Values from experiment

[measured] Al2O3 (ceramic, 99.5% purity, 3.9 g/cm3, 6 um grains): thermal conductivity = 30 W/(m K)
[measured] ZnS (CVD): thermal conductivity = 19 W/(m K)
[measured] KCl (natural crystal, poorly grown, optically inhomogeneous, 273 K): thermal conductivity = 7.53 W/(m K)
[measured] W (2500 K): thermal conductivity = 90 W/(m K)